Laboratory data

## C (diamond, indirect, 0 K)
Experimental results
band gap: 5.4 eV

## WS2 (2H, bilayer)
Experimental results
band gap: 1.73 eV

## Ga2O3 (C2/m, β, approximate)
Experimental results
band gap: 4.8 eV

## WO3 (film, polycrystalline, thermally oxidized)
Experimental results
band gap: 2.8 eV

## Tl2Sn2S5
Experimental results
band gap: 1.17 eV

## PbS (bulk material)
Experimental results
band gap: 0.42 eV

## Os2Si3 (approximate, from intrinsic conduction, high-temperature resistivity)
Experimental results
band gap: 2.3 eV

## BN (298 K)
Experimental results
band gap: 5.8 eV

## CuInS2 (film, chalcopyrite, solar cell absorber layer)
Experimental results
band gap: 1.5 eV

## GaN (β, direct, 300 K)
Experimental results
band gap: 3.23 eV

## Bi12SiO20 (powder, phase in a mixed-phase bismuth silicate powder)
Experimental results
band gap: 2.88 eV

## WO3 (approximate value)
Experimental results
band gap: 2.6 eV

## ZrS2
Experimental results
band gap: 1.7 eV

## S (Fddd, α)
Experimental results
band gap: 3.8 eV

## HgS (P3221, α, trigonal)
Experimental results
band gap: 2.1 eV

## AlP (F-43m, zinc blende, 298 K)
Experimental results
band gap: 2.43 eV

## EuTe (Fm-3m, 4f-5d, optical spectroscopy)
Experimental results
band gap: 2.0 eV

## Na2KSb (p-type, photoconductivity)
Experimental results
band gap: 1.1 eV

## BN (P63/mmc, hexagonal, indirect)
Experimental results
band gap: 5.96 eV

## InP (F-43m, zincblende, direct)
Experimental results
band gap: 1.4 eV

## InP (low temperature, exciton energy plus binding energy, exciton spectroscopy)
Experimental results
band gap: 1.42 eV

## CdS (0 K)
Experimental results
band gap: 2.58 eV

## Sn (Fd-3m, gray tin, minimum gap)
Experimental results
band gap: 0.0 eV

## AlP (extrapolated to 0 K, Varshni fit, 0 K)
Experimental results
band gap: 2.49 eV